Experimental results

ZnO (donor, for H) | experimental | defect level below the conduction band 0.05 eV
GaN (P63mc, wurtzite, deep donor, N site, for Mg) | experimental | defect level below the conduction band 0.6 eV
Si (donor, interstitial Mn, substitutional Al, for Mn-Al pair) | experimental | defect level below the conduction band 0.45 eV
GaAs (acceptor, substitutional, for Fe, 218 K) | experimental | defect level below the conduction band 0.85 eV
Si (E150 level, for Ti) | experimental | defect level below the conduction band 0.27 eV
Si (electron trap, n-type, Mo in-diffused, for Mo) | experimental | defect level below the conduction band 0.34 eV
Si (substitutional, deep level, for Co) | experimental | defect level below the conduction band 0.41 eV
Ga2O3 (film, β, donor, for Si) | experimental | defect level below the conduction band 0.036 eV
Si (acceptor, second (upper) level, -/2-, for Zn) | experimental | defect level below the conduction band 0.55 eV
Si (n-type, P-doped Czochralski, after rapid thermal processing, for vacancy-oxygen complex) | experimental | defect level below the conduction band 0.17 eV
Si (substitutional, for Co) | experimental | defect level below the conduction band 0.21 eV
GaP (isoelectronic trap, electron binding energy, for Zn-O nearest-neighbour complex) | experimental | defect level below the conduction band 0.3 eV
Si (acceptor, approximate, for E-center (vacancy-donor impurity pair)) | experimental | defect level below the conduction band 0.4 eV
GaAs (shallow donor, Si on Ga site, for Si) | experimental | defect level below the conduction band 0.0058 eV
Bi12SiO20 (electron-occupied vacancy, for Si vacancy) | experimental | defect level below the conduction band 2.6 eV
Ge (second (double) acceptor, -/2- transition, substitutional, for Ni) | experimental | defect level below the conduction band 0.3 eV
CdTe (donor on Cd site, for In) | experimental | defect level below the conduction band 0.014 eV
GaP (F-43m, zincblende, donor, P site, for Te) | experimental | defect level below the conduction band 0.093 eV
Si (acceptor, 0/- transition, for vacancy) | experimental | defect level below the conduction band 0.09 eV
SiC (P63mc, 6H, donor, optical ionisation energy, one of three inequivalent sites, for N) | experimental | defect level below the conduction band 0.14 eV
Gd3Sc2Al3O12 (3+ ground state, optical photoionization threshold, for Ce, 77 K) | experimental | defect level below the conduction band 3.4 eV
Si (for Mn) | experimental | defect level below the conduction band 0.39 eV
Si (acceptor, substitutional, for Ir) | experimental | defect level below the conduction band 0.24 eV
GaP (isoelectronic electron trap, N on P site, for N) | experimental | defect level below the conduction band 0.01 eV
GaAs (donor, on Ga site, for Ge) | experimental | defect level below the conduction band 0.0061 eV
GaP (double donor, second ionisation, approximate, for P antisite on Ga) | experimental | defect level below the conduction band 1.1 eV
Si (for vacancy-phosphorus pair (E-center)) | experimental | defect level below the conduction band 0.4 eV
Si (donor, 0/+, for Mn) | experimental | defect level below the conduction band 0.42 eV
KCl (thermal trap depth, undeformed, additively coloured, peak at -57 C, literature frequency factor used, for F' centre (anion vacancy with two electrons)) | experimental | defect level below the conduction band 0.5 eV
InP (electron trap, for Fe) | experimental | defect level below the conduction band 0.58 eV
Si (donor, interstitial, for Cr) | experimental | defect level below the conduction band 0.23 eV
GaN (donor, radiation defect, for N vacancy) | experimental | defect level below the conduction band 0.06 eV